Researchers measured VSi2 (P6222, C40) and found that its unit cell is a = 4.56 Å, c = 6.36 Å.
When O2 (cubic, 48 K) is measured, the unit cell is a = 6.83 Å.
When Ni2P (P-62m, Fe2P type) is measured, the unit cell is c = 3.39 Å.
Researchers measured FeO (face-centred cubic) and found that its unit cell is a = 4.33 Å.
Researchers measured FeO (Fm-3m, rock-salt (wustite), iron-deficient, approximate) and found that its unit cell is a = 4.3 Å.
When CuCr2S4 (Fd-3m, spinel) is measured, the unit cell is a = 9.82 Å.
When PbS (Fm-3m, galena, 544 K) is measured, the unit cell is a = 5.97 Å.
Researchers measured AmH2 (cubic, 300 K) and found that its unit cell is a = 5.34 Å.
When EuErCuSe3 (KZrCuS3 type) is measured, the unit cell is a = 4.06 Å, b = 13.36 Å, c = 10.46 Å.
Researchers measured TaCr2 (P63/mmc, C14) and found that its unit cell is a = 4.92 Å, c = 8.05 Å.
Researchers measured Rh2Be17 (P6/mmm, hexagonal) and found that its unit cell is a = 4.19 Å, c = 10.88 Å.
When Co2P (orthorhombic) is measured, the unit cell is a = 6.66 Å, c = 3.53 Å.
Researchers measured Zn2MnSiO4(OH)2 (hodgkinsonite) and found that its unit cell is a = 8.17 Å, b = 5.32 Å, c = 11.76 Å.
Researchers measured La1.6Sr0.4CaCu2O6 (polycrystal) and found that its unit cell is a = 3.83 Å, c = 19.43 Å.
Researchers measured CuLa3SiS7 (hexagonal) and found that its unit cell is a = 10.31 Å.
Researchers measured RuSr2SmCu2O8 (P4/mbm, oxygen-deficient) and found that its unit cell is c = 11.56 Å.
When Sr7Ga8Sb8 (hexagonal, 120 K) is measured, the unit cell is a = 4.54 Å, c = 17.49 Å.
Researchers measured Se (α (monoclinic)) and found that its unit cell is a = 9.01 Å, c = 11.54 Å.
When Mn2(PO4)F (triplite) is measured, the unit cell is a = 12.06 Å, b = 6.45 Å.
When HoFe2O4 (R-3m, (1,1)-type) is measured, the unit cell is c = 24.81 Å.
When YH3 (hexagonal close-packed) is measured, the unit cell is a = 3.67 Å, c = 6.62 Å.
When PrCr2Al20 (Fd-3m, CeCr2Al20 type) is measured, the unit cell is a = 14.43 Å.
Researchers measured Pr2SnS5 (orthorhombic, axis setting with a > b) and found that its unit cell is a = 11.17 Å, b = 7.83 Å, c = 3.93 Å.
When Mg3Pr (cubic) is measured, the unit cell is a = 7.37 Å.
Researchers measured Nb2O5 (TT, pseudo-hexagonal) and found that its unit cell is c = 3.93 Å.
Researchers measured Mo2Ni6P3 (orthorhombic) and found that its unit cell is a = 12.94 Å, b = 3.57 Å, c = 5.91 Å.
When Al3Mn (orthorhombic) is measured, the unit cell is a = 12.6 Å, b = 12.4 Å, c = 14.8 Å.
When Ca(BH4)2 (γ, 300 K) is measured, the unit cell is a = 7.53 Å, b = 13.11 Å, c = 8.4 Å.
When Al4.071V0.382Si1.546O9.773 (mullite, V3+, formula from wt% analysis) is measured, the unit cell is a = 7.55 Å, b = 7.71 Å, c = 2.9 Å.
When Sr3Ru2O7 (I4/mmm) is measured, the unit cell is a = 3.88 Å, c = 20.68 Å.
Researchers measured Cr23C6 (Fm-3m, D8_4) and found that its unit cell is a = 10.64 Å.
Researchers measured Fe23B6 (cubic) and found that its unit cell is a = 10.67 Å.